## Ca2BAsO4(OH)4 (cahnite)
Experimental results
unit cell: a = 7.11 Å

## SnSe2 (P-3m1, CdI2 type (C6))
Experimental results
unit cell: c = 6.131 Å

## Cs2LiScBr6 (2L (Cs2LiGaF6 type))
Experimental results
unit cell: a = 7.618 Å, c = 6.513 Å

## K2PtCl4 (tetragonal)
Experimental results
unit cell: a = 7.004 Å

## Al14Dy5Si (R-3m, powder, BaPb3 type)
Experimental results
unit cell: a = 6.148 Å, c = 20.978 Å

## LaNi4.5Sn0.5 (P6/mmm, CaCu5 type)
Experimental results
unit cell: a = 5.104 Å, c = 4.074 Å

## Nb3Ge0.9Te6 (orthorhombic, Ge content approximate (x about 0.9))
Experimental results
unit cell: b = 13.92 Å

## AgFe2S3 (sternbergite)
Experimental results
unit cell: a = 6.62 Å, b = 11.66 Å